Reported measurements

Fe7S8 (ordered NiAs type) by measurement -> Curie temperature 578 K